Laboratory data

According to lab measurements, Cu0.706Zn0.294 (cartridge brass, 70/30 by weight, 100 K) has a thermal conductivity of 75 W/(m K).
According to lab measurements, Bi0.5Sb1.5Te3 (polycrystal, lattice part, nanostructured, melt-spun and spark plasma sintered, with nanoinclusions, 340 K) has a thermal conductivity of 0.55 W/(m K).
According to lab measurements, TiO2 (ceramic, typical value) has a thermal conductivity of 11.7 W/(m K).
According to lab measurements, C (film, diamond, 260 nm film, interface resistance separated) has a thermal conductivity of 9.67 W/(m K).
According to lab measurements, BaWO4 (298 K) has a thermal conductivity of 3 W/(m K).
In the laboratory, PbMoO4 (I41/a, scheelite, 298 K) shows a thermal conductivity of 1.5 W/(m K).
In the laboratory, Sb2Te3 (rhombohedral, In doped, along c, 298 K) shows a thermal conductivity of 2.4 W/(m K).
In the laboratory, Au (99.98% pure, 373.15 K) shows a thermal conductivity of 294.24 W/(m K).
In the laboratory, SiC (ceramic, sintered, typical value, 873 K) shows a thermal conductivity of 48 W/(m K).
According to lab measurements, Ta (573 K) has a thermal conductivity of 58.5 W/(m K).
In the laboratory, Sb2Te3 (film, out-of-plane, 250 nm co-evaporated film, substrate at 423 K, 300 K) shows a thermal conductivity of 0.42 W/(m K).
In the laboratory, Gd2Zr2O7 (lattice part, 298 K) shows a thermal conductivity of 2.2 W/(m K).
According to lab measurements, AgGa0.93Te2 (lattice part, 850 K) has a thermal conductivity of 0.18 W/(m K).
In the laboratory, Na (solid at the melting point, 371 K) shows a thermal conductivity of 120 W/(m K).
In the laboratory, Al2O3 (whisker, along its length) shows a thermal conductivity of 24 W/(m K).
In the laboratory, LaCrO3 (ceramic, perovskite, 473 K) shows a thermal conductivity of 5 W/(m K).
According to lab measurements, Ta (Im-3m, bcc, 273 to 373 K) has a thermal conductivity of 54.4 W/(m K).
In the laboratory, (Y0.2Nd0.2Sm0.2Eu0.2Yb0.2)4Al2O9 (ceramic, monoclinic, spark plasma sintered, equimolar rare earths) shows a thermal conductivity of 1.5 W/(m K).
In the laboratory, Nb (polycrystal, 100 K) shows a thermal conductivity of 53 W/(m K).
In the laboratory, Al2O3 (as-received, boundary scattering limit, 0.32 cm diameter rod, 1 K) shows a thermal conductivity of 2.9 W/(m K).
According to lab measurements, Ge0.9Mn0.1Te (lattice part, nominal composition, 298 K) has a thermal conductivity of 2.04 W/(m K).
According to lab measurements, Al2O3 (ceramic, 99.5% sintered) has a thermal conductivity of 31.4 W/(m K).
According to lab measurements, BeO (ceramic, density 2.8 g/cm3, 673 K) has a thermal conductivity of 90 W/(m K).
In the laboratory, BN (P63/mmc, film, hexagonal (h-BN), two layers thick, in the basal plane, 298 K) shows a thermal conductivity of 646 W/(m K).